Laboratory data

NaBrO3 (P213, cubic) | measured | density 3.34 g/cm³
NH4F (solid, hexagonal, 298 K) | measured | density 1.009 g/cm³
Al2O3 (R-3c, α, corundum (ruby), ruby, about 0.05% Cr2O3) | measured | density 3.99 g/cm³
Mn3(AsO4)(OH)4 (Pnma, flinkite, measured specific gravity) | measured | density 3.87 g/cm³